Reported measurements

In the laboratory, Si (acceptor, approximate value, for Ga) shows a defect level above the valence band of 72 meV.
According to lab measurements, Si (acceptor, for Al) has a defect level above the valence band of 69 meV.
In the laboratory, GaAs (film, hole trap, apparent thermal activation energy, LPE layer, for Cu) shows a defect level above the valence band of 440 meV.
In the laboratory, GaN (acceptor, Ga site, for Mg) shows a defect level above the valence band of 200 meV.